Reported measurements

Sn24P19.3Br8 (clathrate-I, thermal gap from intrinsic conductivity, temperature-dependent conductivity) by measurement -> band gap 0.14 eV